- Pb0.93La0.07(Zr0.62Ti0.38)0.9825O3 (ceramic, at 546 nm, effective linear coefficient r_c): Pockels coefficient (experimental) 443 pm/V
- HgS (at 3390 nm, trigonal (class 32), r41, clamped): Pockels coefficient (experimental) 2.4 pm/V
- (NH4)2SO4 (r_c, point group mm2 phase): Pockels coefficient (experimental) 0.4 pm/V
- GaSe (hexagonal, r22): Pockels coefficient (experimental) 14.4 pm/V
- ZnSe (at 546 nm, cubic, r41): Pockels coefficient (experimental) 2 pm/V
- KNbO3 (at 514 nm, r113 (r13), 298 K): Pockels coefficient (experimental) 40 pm/V
- KNbO3 (at 632.8 nm, r13, clamped): Pockels coefficient (experimental) 21 pm/V
- K2Mg2(SO4)3 (at 546 nm, r41, unclamped): Pockels coefficient (experimental) 0.4 pm/V